Experiments find that C (Fd-3m, diamond, along [111]) has a Young's modulus of 1200 GPa.

Experiment gives Al2O3 (commercial alumina fibre, tensile modulus along fibre) a Young's modulus of 379 GPa.

Experiments find that BeO (ceramic, 99.5% pure) has a Young's modulus of 350 GPa.

Experiment gives C (Fd-3m, polycrystal, diamond, CVD) a Young's modulus of 1000 GPa.

Experiments find that Ge33As12Se55 (amorphous) has a Young's modulus of 21.5 GPa.

Experiment gives LaB6 (298 K) a Young's modulus of 479 GPa.

Experiments find that SiC (polycrystal, CVD material, 1670 K) has a Young's modulus of 270 GPa.

Experiments find that Cu (along [100]) has a Young's modulus of 69 GPa.

Experiments find that Cu (commercially pure, C11000, 477 K) has a Young's modulus of 103 GPa.

Experiments find that SiO2 (beta quartz) has a Young's modulus of 99.1 GPa.

Experiment gives Si3N4 (P63/m, ceramic, β, material A, hardness 15.7 GPa) a Young's modulus of 307 GPa.

Experiments find that Au (hard) has a Young's modulus of 81 GPa.